Reported measurements

formula & method & bond length [Å] \\
\hline
Zn (for Zn-Zn, in the basal plane) & experiment & 2.67 \\
NiP3 (Im-3, skutterudite, shorter side of pnicogen rectangle, for P-P) & experiment & 2.216 \\